Measured properties

Au (293 K) by measurement -> density 19272 kg/m³
Sr0.52Ba0.48Nb2O6 (300 K) by measurement -> density 5330 kg/m³
W (150 K) by measurement -> density 19340 kg/m³
Pd (293 K) by measurement -> density 11970 kg/m³
S (Fddd, α (orthorhombic S8), 293 K) by measurement -> density 2070 kg/m³
K3Fe(CN)6 (298 K) by measurement -> density 1850 kg/m³
Cu0.7Zn0.3 by measurement -> density 8418 kg/m³
AlOOH (Cmcm, boehmite, γ, 298 K) by measurement -> density 3020 kg/m³
Sc2Si2O7 (C2/m, thortveitite) by measurement -> density 3390 kg/m³
NH3(H2O) (ammonia monohydrate I, from molecular volume) by measurement -> density 960 kg/m³
Ca3Al2O6 (cubic) by measurement -> density 3029 kg/m³
UO2 (theoretical (fully dense)) by measurement -> density 10950 kg/m³
Au (Fm-3m, fcc, solid at the melting point, 1336 K) by measurement -> density 18280 kg/m³
LiAlSi2O6 (spodumene) by measurement -> density 3107 kg/m³
Ag (approximate, 293 K) by measurement -> density 10500 kg/m³
Pt (Fm-3m, fcc, 293 K) by measurement -> density 21450 kg/m³
AlN (film, sputtered overlay material) by measurement -> density 3260 kg/m³
Mn3O4 (I41/amd, hausmannite) by measurement -> density 4720 kg/m³
CdS (film, sputtered overlay material) by measurement -> density 4820 kg/m³
SrBr2 (297 K) by measurement -> density 4216 kg/m³
NH3 (solid, solid cryogen) by measurement -> density 800 kg/m³
U (α, 700 K) by measurement -> density 18650 kg/m³
Zr by measurement -> density 6477 kg/m³
Y (polycrystal, 800 K) by measurement -> density 4390 kg/m³
Mg2SiO4 (β-phase) by measurement -> density 3480 kg/m³
Mn5Si4O10(OH)6 (P212121, bementite) by measurement -> density 2980 kg/m³
Cs (100 K) by measurement -> density 1944 kg/m³
In2O3 (Ia-3, cubic) by measurement -> density 7040 kg/m³
K2S2O5 by measurement -> density 2340 kg/m³
NH4Al(SO4)2(H2O)12 (cubic, 298 K) by measurement -> density 1640 kg/m³
Ag (293 K) by measurement -> density 10524 kg/m³
XeO3 (solid, 298 K) by measurement -> density 4600 kg/m³